Experiment gives SiO2 (amorphous, at 588 nm, synthetic fused silica, Suprasil) a refractive index of 1.4585.

Experiments find that Al2O3 (R-3c, at 589.3 nm, corundum, along c, 293 K) has a refractive index of 1.76.

Experiment gives BaTiO3 (at 633 nm, ferroelectric perovskite, 4mm, along c) a refractive index of 2.33.

Experiment gives Fe3Al4(PO4)4(OH)6(H2O)2 (at 589 nm, gormanite) a refractive index of 1.653.